Experimental results

composition, source, unit cell
"SrCeO3 (ceramic, orthorhombic perovskite, 298 K)", measured, "a = 6.126 Å, b = 8.574 Å, c = 6 Å"
"ErSi2 (P6/mmm, AlB2 type, nominal composition, probably Si-deficient, along a)", measured, a = 3.782 Å
"Al2SiO5 (sillimanite, 298 K)", measured, "a = 7.44 Å, c = 5.75 Å"
"K0.5Na0.5Ta0.05Nb0.95O3 (ceramic, perovskite, doped with 0.8 mol% Fe)", measured, "a = 3.996 Å, b = 3.952 Å, c = 4.005 Å"
"Ac2O3 (P-3m1, hexagonal La2O3 type)", measured, "a = 4.07 Å, c = 6.29 Å"
"K0.73Cs0.27MnF3 (cubic, solid solution limit, prepared at 700 C)", measured, a = 4.24 Å
"Rh0.4Ta0.6 (P42/mnm, D8b)", measured, "a = 9.8 Å, c = 5.09 Å"
Nb6Sn5 (β-Ti6Sn5 type), measured, "b = 9.206 Å, c = 16.814 Å"
"PbCd0.25Mn0.25W0.5O3 (monoclinic perovskite, pseudotetragonal perovskite subcell)", measured, "a = 4.127 Å, b = 4.056 Å"
CsFe(SO4)2(H2O)12 (298 K), measured, a = 12.43 Å
Ca4MgAl5Si6O21(OH)7 (pumpellyite), measured, "a = 8.825 Å, b = 5.875 Å, c = 19.1 Å"
Cr3Si (cubic), measured, a = 4.55 Å
YNiGa2 (MgCuAl2 type), measured, "a = 4.131 Å, b = 10.05 Å, c = 6.62 Å"
Sr10(PO4)5.5(BO4)0.5(BO2) (apatite-related), measured, "a = 9.797 Å, c = 7.306 Å"
ZrCd3 (CuAu type (L1_0)), measured, a = 4.42 Å
K3Nb7O19, measured, "a = 14.143 Å, b = 9.948 Å, c = 6.463 Å"
Ir2Si (Ni2Si type), measured, "a = 7.615 Å, b = 5.28 Å, c = 3.98 Å"
"Pb6Bi2S8.53Se0.44 (selenium heyrovskyite, orthorhombic)", measured, "a = 13.734 Å, b = 31.28 Å, c = 4.135 Å"
"Rb3PdF5 (P4/mbm, tetragonal)", measured, "a = 7.462 Å, c = 6.457 Å"
Ca2(HPO4)(SO4)(H2O)4 (ardealite), measured, "a = 5.721 Å, b = 30.992 Å, c = 6.25 Å"
"LaOCl (P4/nmm, PbFCl type, 298 K)", measured, "a = 4.12 Å, c = 6.882 Å"
"SmH3 (Fm-3m, BiF3 type)", measured, a = 5.37 Å
Ba2CeIrO6, measured, "a = 5.966 Å, b = 5.957 Å, c = 8.427 Å"
Hf (hexagonal), measured, "a = 3.2 Å, c = 5.06 Å"
"Si (Fd-3m, diamond, high purity, 298 K)", measured, a = 5.431 Å
C (graphite), measured, "a = 2.46 Å, c = 6.74 Å"
"Fe3Al (Fm-3m, DO3, 298 K)", measured, a = 5.789 Å
"RhSn2 (low-temperature form, CoGe2 type, orthorhombic)", measured, "a = 6.332 Å, b = 6.332 Å, c = 11.99 Å"
(SnSe)1.15(V1.14Se2)2 (film), measured, c = 18.014 Å
Ga, measured, "a = 4.52 Å, b = 7.66 Å, c = 4.53 Å"
"OsSe2 (Pa-3, C2 (pyrite type))", measured, a = 5.93 Å
Cu2GeSe3 (tetragonal), measured, c = 5.489 Å